Experimental results

By experiment, one obtains for Ge (semiconductor-grade, 300 K) an electron mobility of 3900 cm²/(V s). By experiment, one obtains for SiC an electron mobility of 650 cm²/(V s). By experiment, one obtains for B an electron mobility of 0.7 cm²/(V s). Measurements on Ba8Ga14Si31 (2.3e+21 carriers per cm³, type I clathrate, 298 K) yield an electron mobility of 6.1 cm²/(V s).